In the laboratory, Na3AlF6 (cryolite) shows a monoclinic angle β of 90 °.
In the laboratory, K2MnV4O12 (ronneburgite) shows a monoclinic angle β of 110 °.
According to lab measurements, Mn(UO2)2(PO4)2(H2O)8 (powder, lehnerite, monoclinic) has a monoclinic angle β of 90 °.
In the laboratory, CaHAsO4(H2O)2 (pharmacolite) shows a monoclinic angle β of 115 °.
In the laboratory, RuPSe (arsenopyrite type, 298 K) shows a monoclinic angle β of 112 °.
According to lab measurements, Se3S5 (gamma-sulfur type, monoclinic, mainly the 1,2,3-isomer) has a monoclinic angle β of 124 °.
According to lab measurements, Al2Si2O5(OH)4 (dickite, 298 K) has a monoclinic angle β of 104 °.
According to lab measurements, Cu2GeSe3 (monoclinic, small cell, beta 125.83 deg) has a monoclinic angle β of 126 °.
In the laboratory, RhSb2 shows a monoclinic angle β of 117 °.
According to lab measurements, Sn2P2S6 (monoclinic, first modification) has a monoclinic angle β of 91 °.
In the laboratory, RbGaGe3O8 (high sanidine, 298 K) shows a monoclinic angle β of 117 °.
In the laboratory, K2Sn2S5 (monoclinic) shows a monoclinic angle β of 108 °.
In the laboratory, ThSiO4 (huttonite) shows a monoclinic angle β of 105 °.
According to lab measurements, Se5S3 (alpha-selenium type, monoclinic, approximate composition, prepared from S:Se = 2:6) has a monoclinic angle β of 91 °.
According to lab measurements, PbZnFe(AsO4)2(H2O) (tsumcorite) has a monoclinic angle β of 115 °.
According to lab measurements, CaMgSi2O6 (diopside) has a monoclinic angle β of 105 °.
According to lab measurements, ThC2 (monoclinic, slightly carbon-deficient ThC2-x) has a monoclinic angle β of 104 °.
According to lab measurements, CdHo4S7 (monoclinic) has a monoclinic angle β of 106 °.
In the laboratory, Na2CO3(H2O)10 (natron) shows a monoclinic angle β of 121 °.
In the laboratory, Fe3(PO4)2(H2O) (P2_1/a setting) shows a monoclinic angle β of 118 °.
According to lab measurements, (NH4)2CrF5(H2O)6 has a monoclinic angle β of 90 °.
According to lab measurements, K2CdSnS4 (monoclinic) has a monoclinic angle β of 100 °.
According to lab measurements, Cr2P2O7 (basic-structure cell of incommensurately modulated phase, 298 K) has a monoclinic angle β of 109 °.
In the laboratory, Al(UO2)2(VO4)2(OH)(H2O)11 (vanuralite) shows a monoclinic angle β of 103 °.
In the laboratory, CsH2PO4 (III (paraelectric, monoclinic), B21/m pseudo-orthorhombic cell, Z=4, 298 K) shows a monoclinic angle β of 90 °.
According to lab measurements, CuAgPbBi4Se8 (luxembourgite) has a monoclinic angle β of 109 °.
In the laboratory, S4N4HSnCl5(H2O) shows a monoclinic angle β of 102 °.
According to lab measurements, Ca3SiO5 (alite M1) has a monoclinic angle β of 116 °.
According to lab measurements, Na2SnF6 (Na2SnF6 type) has a monoclinic angle β of 117 °.
According to lab measurements, V2O5 (powder, high-pressure polymorph, recovered to ambient pressure) has a monoclinic angle β of 90 °.
In the laboratory, K6Ge2Se6 shows a monoclinic angle β of 117 °.
According to lab measurements, NaFeP2O7 (I (low temperature)) has a monoclinic angle β of 109 °.